Task: give the experimental result for NaNO3 (R-3c, calcite type).
Answer: melting point 306.8 °C

Task: give the experimental result for Ti3O5 (monoclinic).
Answer: melting point 1780 °C